Band-gap energy
- B (β-rhombohedral): 1.56 eV
- UIr₃B₂: 0 eV